When CaCO3 (R-3c, calcite) is measured, the shear modulus is 32 GPa.